Laboratory data

Mn4N (ε, Mn_II site, characteristic peak of broad spectrum, parallel to magnetisation, for Mn, 70 K) | measured | hyperfine field 24 kOe
BaFeF4 (BaMnF4 type, for Fe, 4.2 K) | measured | hyperfine field 174 kOe
Fe7S8 (monoclinic, ordered vacancies, B or C site, for Fe, 298 K) | measured | hyperfine field 221 kOe
Pr2Fe17 (18f12 site, for Fe, 85 K) | measured | hyperfine field 298 kOe
(Fe0.9Al0.1)2O3 (for Fe, 300 K) | measured | hyperfine field 504 kOe
Fe3O4 (at Sn impurity nuclei, for Sn, 80 K) | measured | hyperfine field 242 kOe
Fe7S8 (monoclinic, ordered vacancies, A1 and A2 sites, for Fe, 298 K) | measured | hyperfine field 298 kOe
Ni (dilute implanted F impurity, low-field site, ~30% of atoms, for F) | measured | hyperfine field 18 kOe
SnCo2O4 (Fd-3m, polycrystal, inverse spinel, 119Sn nucleus, from fit to unresolved lines, for Sn, 4.2 K) | measured | hyperfine field 80 kOe
Fe3O4 (magnetite, bulk, for Fe, 298 K) | measured | hyperfine field 486 kOe
Ca0.1Y2.9Sn0.1Fe4.9O12 (garnet, octahedral a site, for Sn, 295 K) | measured | hyperfine field 159 kOe
Fe2O3 (powder, hematite, for Fe, 295 K) | measured | hyperfine field 511 kOe
La0.8Sr0.2Mn0.8Fe0.2O3 (powder, Fe3+ sextet, 26% abundance, for Fe, 15 K) | measured | hyperfine field 468 kOe
Fe (57Fe, field negative in sign, approximate, for Fe, 298 K) | measured | hyperfine field 330 kOe
Eu2PdSi3 (powder, R2 site, for Eu, 4.2 K) | measured | hyperfine field 255 kOe
La0.5Sr0.5FeO3 (perovskite, mixed-valence site, isomer shift 0.10 mm/s, for Fe, 4.2 K) | measured | hyperfine field 298 kOe